composition, source, linear thermal expansion coefficient [10⁻⁶/K]
"ZnO (in the basal plane, 100 K)", lab-measured, -0.04
"C (Fd-3m, diamond, 1600 K)", lab-measured, 5.87
"Yb0.01Y0.99Al3(BO3)4 (along c, 298 to 573 K)", lab-measured, 8.1
MgO (825 K), lab-measured, 14.6
"KNO3 (I, along trigonal [111] axis, along c, 398 K)", lab-measured, 315
Co (298 to 623 K), lab-measured, 14
"Be12Nb (provisional smoothed values, 10% uncertainty, 600 K)", lab-measured, 13.3
Zr (298 K), lab-measured, 5.5
TaC (fcc), lab-measured, 5.5
"PbTe (cubic, 300 K)", lab-measured, 20.4
"CsI (Pm-3m, CsCl structure, 300 K)", lab-measured, 46.2
W (298 to 573 K), lab-measured, 4.6